Reported measurements

According to lab measurements, Al (hard-drawn conductor wire) has a linear thermal expansion coefficient of 23 10⁻⁶/K.
According to lab measurements, Cu0.656Zn0.344 (Fm-3m, α (fcc), 273 to 573 K) has a linear thermal expansion coefficient of 20.3 10⁻⁶/K.
In the laboratory, Fe3O4 (cubic, 293 to 1073 K) shows a linear thermal expansion coefficient of 13.8 10⁻⁶/K.
In the laboratory, Cs0.89Fe3(Si3.08Fe0.90Al0.02)O10(OH)2 (Cs-tetra-ferri-annite, mean from room temperature, along c) shows a linear thermal expansion coefficient of 30.9 10⁻⁶/K.